Experimental results

compound & method & core-level binding energy [eV] \\
\hline
ZnFe2O4 (2p1/2, for Fe) & experiment & 724.5 \\
Ge (2p1/2, from valence band top, for Ge) & experiment & 1248.1 \\
Zn (3p1/2, relative to vacuum level (work function added), for Zn) & experiment & 95.61 \\
PdCl2 (3d5/2, for Pd) & experiment & 338.1 \\
Ni (2s, for Ni) & experiment & 1008.6 \\
Au (film, 4f line, evaporated Au with bulk-like particle size, calibration standard, for Au) & experiment & 84 \\
Al2O3 (γ, Al 2p, referenced to C 1s = 284.4 eV, for Al) & experiment & 73.6 \\
Si3N4 (powder, N 1s, NSi3 component, powder calcined in air at 600 C, for N) & experiment & 397.25 \\